Reported measurements

composition, source, shear modulus [GPa]
"Ca3TaGa3Si2O14 (langasite type, along c, 290 K)", experimental, 41.8
"Nb (bcc, single-crystal <111> shear, (c11-c12+c44)/3, along [111])", experimental, 47.13
"Fe (resolved on {110}<1-11>, 1/(4 S1313) from elastic compliances, along [1-11], 298 K)", experimental, 60
Y2O3, experimental, 65
"Ti (polycrystal, hcp)", experimental, 43.4
KCl (Fm-3m), experimental, 8.5
Ti, experimental, 44
"Be (polycrystal, commercial sheet)", experimental, 138
La (298 K), experimental, 15
"Zr (P63/mmc, hcp, textured rod samples, along c, 273 K)", experimental, 32.4
In (tetragonal), experimental, 3.8
Pb (polycrystal), experimental, 6.9
CaMgSi2O6 (Ca-pyroxene), experimental, 67
"Ni (commercially pure nickel (Ni 200), 573 K)", experimental, 73.8
"Ba2Si2TiO8 (fresnoite, isotropic average, 298 K)", experimental, 43.3
Al (bulk), experimental, 26